TiB₂ is a metallic conductor, and has no bandgap.

TiAl₃ has no bandgap: it is a metal.

What is the bandgap of Ti₃Co? It has none, as it is a metal.

What is the bandgap of Ti₂SC? It has none, as it is a metal.